{"formula": "P4N4Br8 (cyclic tetramer)", "source": "lab-measured", "density [g/cm³]": 3.4}
{"formula": "Pb (fcc, solid at melting point, 600 K)", "source": "lab-measured", "density [g/cm³]": 11}
{"formula": "Sb (metallic, hexagonal)", "source": "lab-measured", "density [g/cm³]": 6.7}
{"formula": "Sn (from specific gravity)", "source": "lab-measured", "density [g/cm³]": 7.3}
{"formula": "SrSO4 (Pnma, celestite, listed as specific gravity)", "source": "lab-measured", "density [g/cm³]": 4}
{"formula": "Fe3(PO4)2(H2O)8 (C2/m, vivianite)", "source": "lab-measured", "density [g/cm³]": 2.7}
{"formula": "MgCr2O7(H2O)6 (orthorhombic, from specific gravity)", "source": "lab-measured", "density [g/cm³]": 2}
{"formula": "Mg3(PO4)2B2O3(H2O)8 (lüneburgite)", "source": "lab-measured", "density [g/cm³]": 2}
{"formula": "CaCu(OH)(AsO4) (P212121, conichalcite)", "source": "lab-measured", "density [g/cm³]": 4.3}
{"formula": "GeSTe (β, after shock compression)", "source": "lab-measured", "density [g/cm³]": 4.7}
{"formula": "SiO2 (Fd-3m, β-cristobalite)", "source": "lab-measured", "density [g/cm³]": 2.2}
{"formula": "HgGa2Se4 (I-4)", "source": "lab-measured", "density [g/cm³]": 6.1}
{"formula": "Ga4Pb4GeS12 (tetragonal, calculated from X-ray cell)", "source": "lab-measured", "density [g/cm³]": 5.3}
{"formula": "CsCdGdTe3 (orthorhombic, calculated from X-ray cell)", "source": "lab-measured", "density [g/cm³]": 5.8}
{"formula": "RhAsSb (P21/c, arsenopyrite, 298 K)", "source": "lab-measured", "density [g/cm³]": 8.6}
{"formula": "Na12Mg7(SO4)13(H2O)15 (R-3, loeweite)", "source": "lab-measured", "density [g/cm³]": 2.4}
{"formula": "SiO2 (quartz, specific gravity)", "source": "lab-measured", "density [g/cm³]": 2.6}
{"formula": "Ca5Si6O17(H2O)5 (tobermorite)", "source": "lab-measured", "density [g/cm³]": 2.4}
{"formula": "RbBr (Fm-3m, NaCl structure)", "source": "lab-measured", "density [g/cm³]": 3.4}
{"formula": "PrCl3(H2O)7 (triclinic, 290 K)", "source": "lab-measured", "density [g/cm³]": 2.2}
{"formula": "Al6Si2O13 (mullite, theoretical density)", "source": "lab-measured", "density [g/cm³]": 3.2}
{"formula": "Sc(HSeO3)3 (monoclinic)", "source": "lab-measured", "density [g/cm³]": 3.6}
{"formula": "AgGaTe2 (I-42d, chalcopyrite)", "source": "lab-measured", "density [g/cm³]": 6}
{"formula": "TiBe12", "source": "lab-measured", "density [g/cm³]": 2.3}
{"formula": "Eu2O3 (body-centred cubic)", "source": "lab-measured", "density [g/cm³]": 7.4}
{"formula": "CdCe2S4 (I-43d, Th3P4 type, experimental density)", "source": "lab-measured", "density [g/cm³]": 5.2}
{"formula": "BaPbO3 (Pm-3m, perovskite)", "source": "lab-measured", "density [g/cm³]": 8.3}
{"formula": "ZnS (hexagonal, 298 K)", "source": "lab-measured", "density [g/cm³]": 4.1}
{"formula": "Gd (P63/mmc, hcp, 298 K)", "source": "lab-measured", "density [g/cm³]": 7.9}
{"formula": "LaB6 (X-ray density, nominal MB6)", "source": "lab-measured", "density [g/cm³]": 4.7}
{"formula": "SiB14 (β-rhombohedral boron type, experimental, not X-ray, 300 K)", "source": "lab-measured", "density [g/cm³]": 2.5}
{"formula": "Ca5(PO4)3Cl (P63/m, chlorapatite, hexagonal, measured specific gravity)", "source": "lab-measured", "density [g/cm³]": 3.2}